Laboratory data

Task: give the experimental result for Al5BO9 (mean over BO3 triangle, for B-O, 873 K).
Answer: bond length 1.377 Å

Task: give the experimental result for Pu (δ′, tetragonal, for Pu-Pu, 750 K).
Answer: bond length 3.27 Å

Q: What bond length has been measured for Cu3PS2.36Se1.64 (Cu2 to mixed chalcogen site 3, longer bond, for Cu-(S,Se))?
A: 2.38 Å.

Q: What bond length has been measured for La (Fm-3m, fcc, for La-La, 298 K)?
A: 3.73 Å.